Experiments find that Na2S2O3(H2O)5 (solid) has a heat capacity of 363 J/(mol K).
Experiments find that PtS (298.15 K) has a heat capacity of 43.4 J/(mol K).
Experiments find that OsO2 (P42/mnm, tetragonal, 298 K) has a heat capacity of 57.09 J/(mol K).
Experiment gives Ni (298.15 K) a heat capacity of 25.987 J/(mol K).
Experiment gives AgCN (298 K) a heat capacity of 66.7 J/(mol K).
Experiment gives Na4SiO4 (298 K) a heat capacity of 184.2 J/(mol K).
Experiments find that Sb (rhombohedral, 298 K) has a heat capacity of 25.2 J/(mol K).
Experiments find that Y3Sc2Ga3O12 (Ia-3d, garnet, Nd,Cr-doped laser crystal) has a heat capacity of 404 J/(mol K).
Experiment gives MgO (Fm-3m, periclase, 298 K) a heat capacity of 37.78 J/(mol K).
Experiment gives KH2Al3(SiO4)3 (mica, monoclinic) a heat capacity of 351 J/(mol K).
Experiment gives UO3(H2O)2 (schoepite, 298.15 K) a heat capacity of 172.07 J/(mol K).
Experiments find that Rb (bcc, 293 K) has a heat capacity of 28.6 J/(mol K).